Reported measurements

As measured, Sr(Cr0.5Mo0.5)O3 (perovskite-type) is found to have a density of 5.8 g/cm³. As measured, CBr4 (α, monoclinic) is found to have a density of 3.4 g/cm³. ZnS (P63mc, wurtzite, 298 K) was studied experimentally, and its density equals 4.1 g/cm³. EuB6 was studied experimentally, and its density equals 5 g/cm³. Sn (α, 293 K) was studied experimentally, and its density equals 5.8 g/cm³. Co(IO3)2(H2O)4 (P21/c) was studied experimentally, and its density equals 3.5 g/cm³. As measured, MnCl2(H2O)4 (283 K) is found to have a density of 2 g/cm³. As measured, Hf2TlC (P63/mmc, M2AX (211 MAX phase), theoretical density from lattice parameters) is found to have a density of 14 g/cm³. As measured, Os2Si3 (tetragonal) is found to have a density of 11 g/cm³. As measured, Be (polycrystal, drawn wire) is found to have a density of 1.8 g/cm³. Ca(UO2)(CO3)2(H2O)5 (zellerite, calculated from X-ray cell) was studied experimentally, and its density equals 3.2 g/cm³. Ca(OH)2 (powder, hydrated lime powder, 97-98% pure) was studied experimentally, and its density equals 2.2 g/cm³. SiO2 (low cristobalite (β-cristobalite in source's naming)) was studied experimentally, and its density equals 2.3 g/cm³. As measured, Tl2LaBr5 (1% Ce-doped) is found to have a density of 6 g/cm³. As measured, UNi5 is found to have a density of 11 g/cm³. As measured, BaWO4 (tetragonal) is found to have a density of 6.4 g/cm³. Fe3Al was studied experimentally, and its density equals 6.7 g/cm³. ScVSe2O8 (P21/c, α, calculated from X-ray cell) was studied experimentally, and its density equals 3.9 g/cm³. As measured, Sn2SbS2I3 (orthorhombic, calculated from X-ray cell) is found to have a density of 5.4 g/cm³. SrSO4 was studied experimentally, and its density equals 4 g/cm³. CrN (fcc) was studied experimentally, and its density equals 6.1 g/cm³. Ho (hcp, 298 K) was studied experimentally, and its density equals 8.8 g/cm³. As measured, Li3K2BP4O14 (orthorhombic, from X-ray cell) is found to have a density of 2.6 g/cm³. As measured, Pu (γ, orthorhombic, 508 K) is found to have a density of 17 g/cm³. As measured, Zn2(AsO4)(OH) (adamite) is found to have a density of 4.5 g/cm³. K3PO4 (orthorhombic, given as specific gravity) was studied experimentally, and its density equals 2.6 g/cm³. As measured, In2S3 (Fd-3m, cubic) is found to have a density of 4.6 g/cm³. Ti2S3 (298 K) was studied experimentally, and its density equals 3.7 g/cm³. NaNO3 (R-3c, nitratite) was studied experimentally, and its density equals 2.3 g/cm³. As measured, ThC (given as specific gravity) is found to have a density of 11 g/cm³. As measured, BaSi2O5 (orthorhombic, 298 K) is found to have a density of 3.7 g/cm³. Mn2Hg5 (Mn2Hg5 type, X-ray density from lattice parameters) was studied experimentally, and its density equals 13 g/cm³.